Experimental results

| compound | linear thermal expansion coefficient [10⁻⁶/K], experimental |
|---|---|
| PbSe (cubic, 100 K) | 17.37 |
| K2SO4 (arcanite, along c, 298 K) | 36.34 |
| Si3N4 (below 500 C) | 2.5 |
| BN (ceramic, hexagonal, mean up to 200 C) | 3.8 |